Laboratory data

By experiment, one obtains for Cd0.5Hg0.5B4O7 (powder) a unit cell of a = 8.758 Å, b = 14.162 Å, c = 8.303 Å. By experiment, one obtains for TiTe2 (P-3m1, CdI2 type) a unit cell of a = 3.757 Å. Measurements on ZrN0.55 (Fm-3m, B1 (NaCl)) yield a unit cell of a = 4.565 Å. By experiment, one obtains for Ba3PbO (Pm-3m, antiperovskite) a unit cell of a = 5.459 Å. By experiment, one obtains for SiO2 (β-quartz, high-temperature form) a unit cell of a = 5.01 Å, c = 5.47 Å. Measurements on PtS2 (hexagonal) yield a unit cell of a = 3.544 Å, c = 5.029 Å. By experiment, one obtains for CuFe2O4 (Fd-3m, cubic spinel, quenched from 960 °C, 298 K) a unit cell of a = 8.37 Å. By experiment, one obtains for Nd3I(SiS4)2 a unit cell of a = 15.837 Å, b = 7.775 Å, c = 10.79 Å. By experiment, one obtains for Mn15Si26 (approximate, common to the higher manganese silicides) a unit cell of a = 5.53 Å. Measurements on KAlSiO4 (P63, kalsilite, natural) yield a unit cell of a = 5.161 Å, c = 8.693 Å. By experiment, one obtains for NbN (fcc, 1773 K) a unit cell of a = 4.447 Å. By experiment, one obtains for Li5GeAs3 a unit cell of a = 6.092 Å. By experiment, one obtains for MgCuSn a unit cell of a = 6.22 Å. Measurements on Ti2N (I41/amd, δ') yield a unit cell of a = 4.144 Å, c = 8.787 Å. Measurements on Fe97N3 (α) yield a unit cell of a = 2.87 Å. Measurements on Th2Co7 (R-3m, powder, β, rhombohedral β-Gd2Co7 type) yield a unit cell of a = 5.03 Å, c = 36.91 Å. Measurements on SmH2.45 (β (cubic, fluorite-derived), 300 K) yield a unit cell of a = 5.352 Å. By experiment, one obtains for Ni3S4 (Fd-3m, polydymite) a unit cell of a = 9.457 Å. By experiment, one obtains for CaTiO3 (Pm-3m, cubic perovskite, high-temperature phase, above about 1400 C) a unit cell of a = 3.897 Å. By experiment, one obtains for La1.061Fe4B4 (rare-earth sublattice subcell of composite structure, 298 K) a unit cell of c = 3.64 Å. By experiment, one obtains for LiMnPO4 (lithiophilite, natural sample, 0.99 Li per formula unit) a unit cell of a = 4.736 Å, b = 10.432 Å, c = 6.088 Å. Measurements on BeI2 (P4/nbm, tetragonal) yield a unit cell of a = 6.09 Å, c = 10.63 Å. Measurements on CeRh3B2 (P6/mmm, CeCo3B2 type) yield a unit cell of a = 5.474 Å, c = 3.085 Å. By experiment, one obtains for ErBa2Cu3O7 (nominal O7) a unit cell of c = 11.626 Å.